Reported measurements

composition	piezoelectric coefficient d33 (measured) [pC/N]
Ba0.88Ca0.12Ti0.94Sn0.06O3 (ceramic)	220
PbZn0.3067Nb0.6133Ti0.08O3 (rhombohedral, engineered multidomain crystal poled along [001], along [001])	2500
Ba0.85Ca0.15Ti0.9Zr0.1O3 (ceramic, textured ceramic, 82% texture, along [001])	470
K0.5Na0.5Ta0.05Nb0.95O3 (ceramic, undoped, 90% dense, poled at 3 kV/mm, 298 K)	89
K0.5Na0.5NbO3 (ceramic, approximate value)	80
Pb(Zr0.95Ti0.05)O3 (R3c, ceramic, rhombohedral R3c, poled, doped with about 2% Nb)	68
BaTiO3 (ceramic, poled pure ceramic, density 5.85 g/cm3)	229
BaTiO3 (tetragonal, poled multidomain, 90° domain size 14 um, along [111], 298 K)	289
BaTiO3 (ceramic, approximate, varies with manufacturer's formulation)	190
AlN (P63mc, wurtzite, approximate)	5.5
Pb0.94La0.06Zr0.65Ti0.35O3 (film, effective, substrate-clamped 2 um film, converse effect, unipolar strain-field slope, nominal composition, 298 K)	110
((K0.5Na0.5)NbO3)0.92(BaZrO3)0.06((Bi0.5Li0.5)TiO3)0.02 (ceramic, 001-textured, F001 88%)	271